{"formula": "GaP (single acceptor (0/-), for Cr)", "source": "measured", "defect level above the valence band [eV]": 1.12}
{"formula": "Ge (acceptor, (-/0) transition, for vacancy-oxygen complex)", "source": "measured", "defect level above the valence band [eV]": 0.27}